## Li (enthalpy of atomization at 25 °C, 298 K)
Lab-measured results
cohesive energy: 162 kJ/mol

## MoS2 (P63/mmc, molybdenite-2H, enthalpy of atomisation from thermochemical data, 298 K)
Lab-measured results
cohesive energy: 1488.1 kJ/mol

## Tl (atomisation enthalpy at 298.15 K, 298.15 K)
Lab-measured results
cohesive energy: 182 kJ/mol

## As (standard enthalpy of atomization)
Lab-measured results
cohesive energy: 302.5 kJ/mol

## Pr (enthalpy of sublimation)
Lab-measured results
cohesive energy: 355.6 kJ/mol

## K (enthalpy of atomisation at 298.15 K, 298.15 K)
Lab-measured results
cohesive energy: 89.2 kJ/mol

## Sn (atomisation enthalpy at 298 K, from standard state, 298 K)
Lab-measured results
cohesive energy: 301.2 kJ/mol

## Co (standard atomisation enthalpy)
Lab-measured results
cohesive energy: 427 kJ/mol

## Fe (sublimation enthalpy at 25 C, 298 K)
Lab-measured results
cohesive energy: 416 kJ/mol

## P (white (P4 molecular), standard enthalpy of atomization)
Lab-measured results
cohesive energy: 316.5 kJ/mol

## Ni (sublimation enthalpy at 298 K, 298 K)
Lab-measured results
cohesive energy: 429.6 kJ/mol

## Ti (heat of atomization)
Lab-measured results
cohesive energy: 470 kJ/mol